Experimental results

By experiment, one obtains for Fe80B20 (amorphous, mean pair distance in metallic glass, for B-Fe) a bond length of 2.14 Å. By experiment, one obtains for NaHSeO4 (O coordinated by 1 metal only, for Se-O) a bond length of 1.617 Å. By experiment, one obtains for MoB (I41/amd, low-temperature MoB type (tI16), for Mo-B) a bond length of 2.23 Å. By experiment, one obtains for MnO (Fm-3m, B1, for Mn-O) a bond length of 2.21 Å. By experiment, one obtains for Ba0.75Sr0.25HgO2 (P6322, for Hg-O) a bond length of 1.96 Å. Measurements on CuFeO2 (delafossite, in-plane Cu-Cu contact, not the shortest distance in the crystal, for Cu-Cu) yield a bond length of 3.04 Å. By experiment, one obtains for UPd2Ge2 (I4/mmm, ThCr2Si2 type, for U-Pd) a bond length of 3.309 Å. By experiment, one obtains for ZnF2(Pb5(CrO4)3SiO4)2 (P-1, hemihedrite, Cr(1)-O(4), for Cr-O) a bond length of 1.64 Å. Measurements on SrTb2O4 (Pnma, CaFe2O4 type, Tb(I) site, shortest bond, for Tb-O) yield a bond length of 2.27 Å. Measurements on YBa2Cu3O6 (for Y-O) yield a bond length of 2.399 Å. By experiment, one obtains for BrF3 (Cmc21, shortest of three Br-F bonds, for Br-F, 148 K) a bond length of 1.72 Å. Measurements on Mg2SiO4 (Fd-3m, γ-spinel, mean, octahedral Mg, for Mg-O) yield a bond length of 2.07 Å. By experiment, one obtains for Pr7Co6Al7 (P4/mbm, for Co-Co) a bond length of 2.49 Å. Measurements on AlH3 (R-3c, powder, α, for Al-H) yield a bond length of 1.715 Å. Measurements on CsH3(SeO3)2 (phase I, Se(2)-O(6), for Se-O, 298 K) yield a bond length of 1.683 Å. Measurements on CdS (P63mc, wurtzite, for Cd-S) yield a bond length of 2.51 Å. Measurements on PuOBr (to four Br in same layer, for Pu-Br) yield a bond length of 3.21 Å. Measurements on AgI (P63mc, wurtzite, for Ag-I, 298 K) yield a bond length of 2.78 Å. Measurements on Ca7(SiO4)3(OH)2 (chegemite, average over Ca coordination polyhedra, for Ca-O) yield a bond length of 2.376 Å. By experiment, one obtains for ZnO (P63mc, wurtzite, for Zn-O) a bond length of 1.96 Å. Measurements on Hf3S4 (Fd-3m, NaCl-type superstructure, Hf(2) site, partly occupied, for Hf-S) yield a bond length of 2.525 Å. By experiment, one obtains for KNaPt(CN)4(H2O)3 (C1-N1, within cyanide, for C-N) a bond length of 1.11 Å. Measurements on Na2ZrF6 (γ, average Zr-F, seven-coordinate Zr, for Zr-F) yield a bond length of 2.065 Å. Measurements on K2GeF6 (Mn4+-doped, sample prepared at 52 C, for Ge-F) yield a bond length of 1.81 Å. By experiment, one obtains for KMg3(Si3Al)O10F2 (1M mica, mean over O and F, octahedral M2 site, for Mg-O) a bond length of 2.064 Å. By experiment, one obtains for CoMo2S4 (monoclinic, for Mo-Mo) a bond length of 2.85 Å. By experiment, one obtains for GaCl2 (in tetrahedral GaCl4 group, for Ga-Cl) a bond length of 2.19 Å. By experiment, one obtains for ReO3 (for Re-O) a bond length of 1.87 Å. Measurements on TiO2 (P42/mnm, rutile, 2 of 6 bonds, for Ti-O) yield a bond length of 1.988 Å. Measurements on BN (P63mc, w-BN, for B-N) yield a bond length of 1.57 Å. By experiment, one obtains for V3Sn (Pm-3n, A15, for V-V) a bond length of 2.468 Å. By experiment, one obtains for AgI (β-ZnS type, for Ag-I) a bond length of 2.81 Å.